Reported measurements

| compound | formation enthalpy [kcal/mol], lab-measured |
|---|---|
| Na2V5O13.3 (298 K) | -1100 |
| XeF4 (solid, 298 K) | -62.5 |
| Li2MoO4 (298 K) | -363.36 |
| LiBH4 (298.15 K) | -45.9 |
| Rb2CO3 (β, 298 K) | -269.6 |
| BiCl3 | -90.63 |
| NaTe3 (298 K) | -50.3 |
| BaSO3 (298 K) | -282.5 |
| ThCl4(H2O)7 (298 K) | -804.4 |
| Nd2O3 (298 K) | -435 |
| SnBr4 (I, 298 K) | -97.1 |
| PuF3 (298 K) | -371 |
| PbWO4 (stolzite) | -268.1 |
| Ca(ClO4)2(H2O)4 (298 K) | -465.8 |
| TlF (298 K) | -77.8 |
| NH4I (298 K) | -48.3 |
| BaH2 (298 K) | -40.9 |
| LiH (Fm-3m, NaCl type) | -21.666 |
| MnSO4(H2O)1 (β, 298 K) | -322.2 |
| Ce(NO3)3(H2O)3 (298 K) | -516 |
| RbClO3 (298 K) | -93.8 |
| TiCl2 (298 K) | -114 |
| K2S2O6 (298 K) | -413.6 |
| PuO2 (298 K) | -252.8 |
| AgCl | -29 |
| YCl3 (298 K) | -232.69 |
| ReSi2 (MoSi2 type, 298 K) | -16.6 |
| CrO3 (291 K) | -139.3 |
| Ni3Sn2 (NiAs type, 298 K) | -46.05 |
| PH4Br (298 K) | -29.5 |
| Li2SO4(H2O) (298 K) | -411.57 |
| CuAl2 (298 K) | -9.75 |